## NaMnO2 (powder, α)
Measured results
Néel temperature: 45 K

## GdIn3 (bulk)
Measured results
Néel temperature: 45 K

## TbNiC2 (Amm2, CeNiC2 type)
Measured results
Néel temperature: 25 K

## FeNH4(SO4)2(H2O)12
Measured results
Néel temperature: 0.026 K

## CoFeF5(H2O)2 (magnetic ordering temperature, printed as T_N)
Measured results
Néel temperature: 27 K

## CeAuIn (Fe2P type)
Measured results
Néel temperature: 5.7 K

## MnWO4 (P2/c, huebnerite, onset of incommensurate AF3 order)
Measured results
Néel temperature: 13.5 K

## YBa2Cu3O6 (approximate)
Measured results
Néel temperature: 450 K

## EuSe (Fm-3m, NaCl type, onset of AF-IIA order; further magnetic transitions at 2.8 and 1.8 K)
Measured results
Néel temperature: 4.6 K

## NiO (fcc cation lattice)
Measured results
Néel temperature: 520 K

## Ca2GdRuO6 (double perovskite)
Measured results
Néel temperature: 10 K

## CuSO4(H2O)5 (triclinic, half of the Cu dipoles order)
Measured results
Néel temperature: 0.029 K

## Li2CuO2
Measured results
Néel temperature: 9 K

## KFe11O17
Measured results
Néel temperature: 803 K

## Fe (Fm-3m, γ, fcc, large coherent precipitates in copper, may contain Cu impurity)
Measured results
Néel temperature: 67 K

## Dy (P63/mmc, hcp, antiferromagnetic between 85 and 179 K)
Measured results
Néel temperature: 179 K